Experimental results

As measured, Na0.005K0.005Sn0.99Se (polycrystal, p-type, perpendicular to pressing direction, 773 K) is found to have a thermal conductivity of 0.32 W/(m K).
Al2O3 (673 K) was studied experimentally, and its thermal conductivity equals 13.1 W/(m K).
SiO2 (amorphous, fused silica, 573 K) was studied experimentally, and its thermal conductivity equals 1.76 W/(m K).
As measured, Sb (293 K) is found to have a thermal conductivity of 25.9 W/(m K).
As measured, Ag (99.99% pure, 473 K) is found to have a thermal conductivity of 417 W/(m K).
As measured, Ba8Ga10Al6Sn30 (clathrate-VIII, 298 K) is found to have a thermal conductivity of 0.72 W/(m K).
CaAl2Si2O8 (anorthite, average of literature measurements, mostly 20-35 C, 298 K) was studied experimentally, and its thermal conductivity equals 2.4 W/(m K).
BeO (773 K) was studied experimentally, and its thermal conductivity equals 62.8 W/(m K).
As measured, Al2O3 (ceramic, >99.9% pure, solid-state sintered, 293 K) is found to have a thermal conductivity of 38.9 W/(m K).
As measured, Al2O3 (sapphire, along a, 422 K) is found to have a thermal conductivity of 22.3 W/(m K).
As measured, Si (500 K) is found to have a thermal conductivity of 73.6 W/(m K).
Nb (99.90% purity, 673 K) was studied experimentally, and its thermal conductivity equals 60.7 W/(m K).
As measured, Bi2Te2.7Se0.3 (polycrystal, lattice part, n-type, as-pressed fine-grained, parallel to press direction) is found to have a thermal conductivity of 0.6 W/(m K).
As measured, Sn0.995Tl0.005Se (polycrystal, p-type, 725 K) is found to have a thermal conductivity of 0.75 W/(m K).
As measured, Na (300 K) is found to have a thermal conductivity of 141 W/(m K).
As measured, Bi (along a, 298 K) is found to have a thermal conductivity of 9.3 W/(m K).
As measured, Al (fcc, solid at melting point, 933 K) is found to have a thermal conductivity of 210 W/(m K).
As measured, Ba8Ga16.9Sn19.8Ge9.3 (I-43m, clathrate-VIII, 298 K) is found to have a thermal conductivity of 1.2 W/(m K).
As measured, La2Zr2O7 (pyrochlore) is found to have a thermal conductivity of 1.56 W/(m K).
MgO (ceramic, 573 K) was studied experimentally, and its thermal conductivity equals 15.91 W/(m K).
As measured, Cu (unreinforced metal) is found to have a thermal conductivity of 391 W/(m K).
As measured, BeAl2O4 (alexandrite, Cr-doped laser rod material) is found to have a thermal conductivity of 23 W/(m K).
Y2O3 (ceramic, colourless, oxidising atmosphere, 99% purity, 0.5-4% porosity, 773 K) was studied experimentally, and its thermal conductivity equals 4.1 W/(m K).
As measured, Al0.9456Mg0.0544 (at solidus, along solidification direction, 853 K) is found to have a thermal conductivity of 156 W/(m K).